compound & method & Curie-Weiss temperature [K] \\
\hline
HoZn2 (Imma, KHg2 type) & experiment & 26 \\
CeRh0.25Pd0.75Sn & experiment & 16 \\
YbRh2Si2 (I4/mmm, CeCu2Si2 type, Curie-Weiss fit above 200 K, in the basal plane) & experiment & -9 \\
(NH4)Fe3(SO4)2(OH)6 (R-3m, jarosite) & experiment & -670 \\
Co0.538Ga0.462 (slow-cooled) & experiment & 20 \\
Eu1.003O (Eu-rich, metal-insulator type, approximate composition) & experiment & 80 \\
EuRu4Sb12 (filled skutterudite) & experiment & 3 \\
Tm2O3 (powder) & experiment & -25 \\